| Material | $E_g$ (eV) |
|---|---|
| KYbSiS4 | 2.34 |
| ZnSc2S4 | 2.1 |